composition, source, heat capacity [J/(mol K)]
"Si3N4 (amorphous, film, LPCVD film, 300 K)", measured, 98
CdO (298 K), measured, 43.67
"Na2B4O7 (previously melted sample, mean over the temperature range, 290 to 320 K)", measured, 192
"KClO3 (monoclinic, 293 K)", measured, 99.8
Co (298 K), measured, 24.915
"Mg (hexagonal, 273 to 373 K)", measured, 25.4
TiN (300 K), measured, 37.22
Cr7C3 (298 K), measured, 210